According to lab measurements, Al has a heat of fusion of 10.48 kJ/mol.

According to lab measurements, V (Im-3m, bcc) has a heat of fusion of 20.93 kJ/mol.

According to lab measurements, LiI has a heat of fusion of 15 kJ/mol.

According to lab measurements, CsHF2 has a heat of fusion of 3.1 kJ/mol.

In the laboratory, SiO2 (β-cristobalite) shows a heat of fusion of 9.58 kJ/mol.

In the laboratory, SO3 (α) shows a heat of fusion of 25.48 kJ/mol.

According to lab measurements, K2CO3 has a heat of fusion of 27.6 kJ/mol.

In the laboratory, CdI2 (α, C6) shows a heat of fusion of 15.3 kJ/mol.

According to lab measurements, SeO2 has a heat of fusion of 17.6 kJ/mol.

In the laboratory, Zn shows a heat of fusion of 7.19 kJ/mol.

According to lab measurements, SnI4 has a heat of fusion of 19.25 kJ/mol.

In the laboratory, Li2ZrCl6 shows a heat of fusion of 39 kJ/mol.